Measured properties

Ge (computed from single-crystal stiffnesses, along [011]) by measurement -> Young's modulus 138 GPa
Ti3SiC2 (ceramic) by measurement -> Young's modulus 333 GPa
MoS2 (film, about 105 nm film on silicon oxide, penetration depth 0-90 nm) by measurement -> Young's modulus 136 GPa
InP (F-43m, zincblende, along [011]) by measurement -> Young's modulus 92 GPa
Al (commercially pure) by measurement -> Young's modulus 69 GPa
LaB6 by measurement -> Young's modulus 402 GPa
Au (polycrystal, wrought, 99.99 wt% Au) by measurement -> Young's modulus 80 GPa
Pt (1173 K) by measurement -> Young's modulus 133 GPa
MgO (ceramic) by measurement -> Young's modulus 314 GPa
Si3N4 (ceramic, hot-pressed, typical supplier value, may contain oxide additives) by measurement -> Young's modulus 314 GPa
Al by measurement -> Young's modulus 72 GPa
ZnO (ceramic, 0.5% porosity, 298 K) by measurement -> Young's modulus 119 GPa